Experiments find that MgAl2(PO4)2(OH)2 (lazulite, mineral specific gravity) has a density of 3.05 g/cm³. Experiments find that Na2Ca3B5O8(SO4)2Cl(OH)2 (C2/c, heidornite) has a density of 2.753 g/cm³. Experiments find that Na2Ca2(Al2Si3O10)3(H2O)8 (C2, mesolite) has a density of 2.26 g/cm³. Experiments find that NaCl (Fm-3m, halite, from specific gravity) has a density of 2.16 g/cm³. Experiment gives K2Cr2O7 (P-1, lopezite, synthetic, calculated from cell) a density of 2.66 g/cm³. Experiments find that Se (β-monoclinic) has a density of 4.4 g/cm³. Experiment gives Pb6Sb14S27 (zinckenite) a density of 5.21 g/cm³. Experiments find that Be (compact bulk material) has a density of 1.85 g/cm³. Experiment gives S (printed as specific gravity, 293 K) a density of 2.07 g/cm³. Experiments find that NaF (cubic, 298 K) has a density of 2.79 g/cm³. Experiments find that Sb2O4 (Pna21, cervantite, calculated from lattice constants) has a density of 6.64 g/cm³. Experiment gives S (α, 293 K) a density of 2.08 g/cm³. Experiments find that Na2Al22O34 (β-alumina) has a density of 3.24 g/cm³. Experiment gives CoSeO4(H2O)5 (triclinic) a density of 2.512 g/cm³. Experiments find that Sr0.9La0.1F2.1 (Fm-3m, fluorite, directly measured, not X-ray density) has a density of 4.48 g/cm³. Experiment gives LiI (Eu-doped, lithium-6 isotope) a density of 4.08 g/cm³. Experiment gives Cu2MgSiSe4 (orthorhombic, calculated from X-ray cell) a density of 4.676 g/cm³. Experiment gives Ti (α, hexagonal, 293 K) a density of 4.505 g/cm³. Experiment gives TiO2 (P42/mnm, rutile, specific gravity) a density of 4.3 g/cm³. Experiments find that Mn (α, 293 K) has a density of 7.473 g/cm³. Experiments find that Pu (P21/m, alpha, 298 K) has a density of 19.786 g/cm³. Experiment gives Th (200 K) a density of 11.733 g/cm³. Experiment gives CePdIn (P-62m, Fe2P type) a density of 8.605 g/cm³. Experiment gives S (listed as specific gravity) a density of 2 g/cm³.